Measurements on (NH4)2BeF4 (at 100 kHz, along a, 293 K) yield a static permittivity of 8.8.

Measurements on LiNbO3 (along 163° Y) yield a static permittivity of 42.9.

By experiment, one obtains for CaFeSi2O6 (hedenbergite) a static permittivity of 9.

By experiment, one obtains for Ba4(La0.38Sm0.5Bi0.12)9.333Ti18O54 (ceramic, at 3.7 GHz) a static permittivity of 111.3.

Measurements on NH4H2PO4 (tetragonal (-42m), along c) yield a static permittivity of 15.4.

By experiment, one obtains for Al2O3 (at 10 GHz, approximate typical value) a static permittivity of 9.2.

Measurements on InP (cubic) yield a static permittivity of 12.35.

By experiment, one obtains for LiNbO3 (at 100 kHz, 723 K) a static permittivity of 40.

By experiment, one obtains for Sr0.5Ba0.5Nb2O6 (tetragonal, along c, 298 K) a static permittivity of 450.

By experiment, one obtains for PbMg0.2233Nb0.4467Ti0.33O3 (poled, clamped (constant strain), along poling axis, along c) a static permittivity of 679.

By experiment, one obtains for (Na0.5K0.5)0.97La0.01Nb0.95Ta0.05O3 (ceramic, perovskite, at 10 kHz) a static permittivity of 815.

By experiment, one obtains for Li1.15Nb0.85Ti0.15O3 (ceramic, at 5.3 GHz) a static permittivity of 76.2.

Measurements on PbTiO3 (clamped, along c) yield a static permittivity of 31.

By experiment, one obtains for Ga2O3 (approximate value) a static permittivity of 10.2.

Measurements on SiC (6H, at 100 kHz to 1 MHz, along c, 298 K) yield a static permittivity of 10.03.

By experiment, one obtains for GaAs (at 10 GHz, resistivity 1e8 ohm cm) a static permittivity of 12.9.

Measurements on SiO2 (amorphous, quartz glass, at 1 MHz) yield a static permittivity of 4.

Measurements on CaLi0.2333Nb0.4667Ti0.3O3 (ceramic, microwave frequency, oxygen-deficient (O3-delta)) yield a static permittivity of 45.

By experiment, one obtains for Pb0.962Ba0.024Sr0.024(Sc0.5Nb0.5)0.16(Mg0.3333Nb0.6667)0.17(Ni0.3333Nb0.6667)0.17Zr0.13Ti0.37O3 (ceramic, perovskite, poled, free (constant stress), along poling axis) a static permittivity of 5500.

Measurements on Ca0.6Li0.14Nd0.18La0.04TiO3 (ceramic, microwave frequency) yield a static permittivity of 142.

Measurements on BaMgF4 (constant strain, along a) yield a static permittivity of 14.

By experiment, one obtains for Ba3.2Pb2.133Nd8.444Ti18O54 (ceramic, microwave frequency) a static permittivity of 87.

By experiment, one obtains for NaNO2 a static permittivity of 8.

Measurements on Ba0.8Na0.4Nb2O6 (orthorhombic (mm2), along a) yield a static permittivity of 245.

By experiment, one obtains for SrZrO3 (ceramic, at 7 GHz) a static permittivity of 30.

Measurements on TiO2 (P42/mnm, powder, rutile, powder average, approximate) yield a static permittivity of 114.

By experiment, one obtains for Al2O3 (ceramic, at 10 GHz) a static permittivity of 9.8.

Measurements on BaTiO3 (ceramic, poled industrially pure ceramic, clamped, perpendicular to poling axis, in the basal plane) yield a static permittivity of 1123.

Measurements on TbFeO3 (real part, at submillimetre wavelengths (100-1000 GHz), near AF-mode AFMR, along b, 300 K) yield a static permittivity of 24.

Measurements on Ba0.4Ca0.1Sr0.5Ti0.9Zr0.1O3 (ceramic, perovskite, at 100 kHz, 298 K) yield a static permittivity of 1700.

Measurements on (NH4)2SO4 (at 100 kHz, in the basal plane, 123 K) yield a static permittivity of 8.

By experiment, one obtains for SrBi4Ti4O15 (film, c-axis-oriented fibre-textured film, 30 nm and thicker, zero bias, along c) a static permittivity of 140.